Experimental results

composition, source, density [g/cm³]
"Hg(CN)2 (specific gravity, 295 K)", measured, 4
"CaMg(CO3)2 (R-3, dolomite, at STP)", measured, 2.9
MgB12, measured, 2.4
"W2B5 (P63/mmc, D8h, calculated from lattice constants)", measured, 13
CuCl (nantokite), measured, 4.1
"Ba(NO2)2(H2O) (hexagonal, specific gravity)", measured, 3.2
"HgPb2 (body-centred tetragonal, X-ray density)", measured, 12
"AuPb2BiTe2S3 (buckhornite, calculated from X-ray cell)", measured, 8.2